| composition | cohesive energy [kJ/mol], experimental |
|---|---|
| Bi (atomisation enthalpy at 298 K, 298 K) | 210 |
| Zr (P63/mmc, α, A3 (hcp), enthalpy of sublimation at 298 K, 298 K) | 608.8 |
| Rh (heat of sublimation, 298 K) | 558 |
| As (0 K) | 301.4 |
| Mo (atomization enthalpy at 298 K, 298 K) | 658 |
| CaF2 (atomization energy of the solid, per formula unit) | 1549 |
| V (bcc, heat of atomization at 298 K, 298 K) | 504 |
| AlCl3 (enthalpy of atomisation at 298 K, 298.15 K) | 1395.6 |
| K (enthalpy of formation of gaseous atoms at 298 K, 298 K) | 90 |
| K (standard enthalpy of atomisation, 298 K) | 90 |
| Dy (heat of atomisation) | 290 |
| Li (standard sublimation enthalpy at 298 K, 298 K) | 161.5 |
| Er (sublimation enthalpy at 25 C, 298 K) | 312.16 |
| Al (enthalpy of atomisation at 25 C, 298 K) | 326 |
| Sb (enthalpy of atomisation at 298 K, from standard state, 298 K) | 264.4 |
| Yb (ccp, atomization enthalpy at 298.15 K, not 0 K, 298.15 K) | 151.9 |
| Ge (standard enthalpy of atomisation, 298 K) | 376 |
| Hf (enthalpy of atomization at 25 C, 298 K) | 619 |
| Mn (atomisation enthalpy at 298 K, from standard state, 298 K) | 283.3 |
| Rb (enthalpy of atomisation at 298 K, 298 K) | 80.9 |
| WO3 (enthalpy at 298 K, per formula unit, 298.15 K) | 2439.8 |
| AlSb (F-43m, zincblende, atomization enthalpy from thermochemical data, 298 K) | 694 |
| Os (atomisation enthalpy at 298 K, 298 K) | 787 |
| Cd (P63/mmc, hcp, sublimation enthalpy at 298 K, 298 K) | 111.8 |